Experimental results

composition, source, density [g/cm³]
"EuF3 (Pnma, orthorhombic YF3 type, X-ray density)", experimental, 6.793
"Be(OH)2 (P212121, behoite, calculated from X-ray cell)", experimental, 1.92
"In1.8Sb0.2Se3 (hexagonal, calculated from lattice parameters)", experimental, 6.02
As2Se3 (amorphous), experimental, 4.69